Values from experiment

formula	Grüneisen parameter (lab-measured)
LiF (Fm-3m, NaCl structure, high-temperature limit)	1.6
Mg2SiO4 (forsterite, derived from measured elastic properties)	1.3
SiO2 (α-quartz, low-temperature limit, T approaching 0 K, along c)	-0.6
As (α, nearly isotropic, 270 K)	1.5
KBr (Fm-3m, NaCl structure)	1.5
RbI (300 K)	1.5
Fe2SiO4 (700 K)	1.1
KAlSi3O8 (orthoclase, at normal volume (V/V0 = 1))	0.5
KBr (Fm-3m, rock-salt, thermodynamic, from thermal expansion, compressibility and specific heat)	1.5
NaCl (Fm-3m, rock salt, from expansion, bulk modulus and heat capacity, 293 K)	1.5
Mg2SiO4 (Pnma, olivine, from measured expansion, bulk modulus and heat capacity, 298 K)	1.2
SiO2 (quartz, from expansion, bulk sound velocity and Cp at atmospheric pressure)	0.65